Values from experiment

Measurements on Si (isoconcentration with boron, vacuum diffusion, for Ga, 1173 to 1323 K) yield an activation energy of diffusion of 3.89 eV.
Measurements on NaCl (anion diffusion via vacancy pairs only, from fit to tracer diffusion in divalent-doped crystals, for Cl) yield an activation energy of diffusion of 2.63 eV.
By experiment, one obtains for PbS (S excess, for Pb, 773 to 1073 K) an activation energy of diffusion of 1.4 eV.
Measurements on Si (vacancy mechanism, for As) yield an activation energy of diffusion of 4.1 eV.
Measurements on Fe (bcc, paramagnetic, for Fe) yield an activation energy of diffusion of 2.8 eV.
Measurements on Ni (for Ni) yield an activation energy of diffusion of 2.7 eV.
Measurements on BaO (below 1350 K, extrinsic, charge-carrying mechanism via Ba vacancies, for Ba) yield an activation energy of diffusion of 0.3 eV.
By experiment, one obtains for Pt (for Ag, 1473 to 1873 K) an activation energy of diffusion of 2.68 eV.
Measurements on Fe (Fm-3m, fcc, for Ni) yield an activation energy of diffusion of 2.862 eV.
By experiment, one obtains for Mo2C (for C, 1743 to 2000 K) an activation energy of diffusion of 3.9678 eV.
Measurements on Ni (low-temperature regime, from jump frequencies in dilute Ni alloys, for D, 125 to 160 K) yield an activation energy of diffusion of 0.395 eV.
By experiment, one obtains for Cu (Fm-3m, fcc, for Cu, 958 to 1333 K) an activation energy of diffusion of 2.03 eV.